Experimental results

compound, source, linear thermal expansion coefficient [10⁻⁶/K]
"Mg2Si2O6 (clinoenstatite, along c, 293 to 973 K)", experimental, 11.5
"Yb2O3 (Ia-3, C-type rare earth, approximate, common value for several rare-earth oxides, 933 to 1803 K)", experimental, 9.4
"CaCO3 (along c, 300 K)", experimental, 24.4
InN (in the basal plane), experimental, 3.6
HgTe (300 K), experimental, 4.75
"SnO2 (tetragonal, 298 to 1273 K)", experimental, 4.19
"Be3Al2Si6O18 (P6/mcc, beryl, along c, 293 to 473 K)", experimental, 1
"Al2O3 (α, along c, 273 to 400 K)", experimental, 6.26
"AlN (ceramic, 223 to 298 K)", experimental, 2.1
"BaSmCo1.9Fe0.1O6 (double perovskite, oxygen-deficient (O6-delta), low-temperature range, 303 to 773 K)", experimental, 18.7
"BN (F-43m, cubic)", experimental, 2.1
"Ti (P63/mmc, hcp, in the basal plane)", experimental, 11.03